ZnO (E1) was studied experimentally, and its zone-centre TO phonon equals 410 cm⁻¹.
Sn (Fd-3m, α-Sn, diamond structure, degenerate with LO) was studied experimentally, and its zone-centre TO phonon equals 197 cm⁻¹.
As measured, Si (film substrate) is found to have a zone-centre TO phonon of 520 cm⁻¹.
SrF2 (298 K) was studied experimentally, and its zone-centre TO phonon equals 217 cm⁻¹.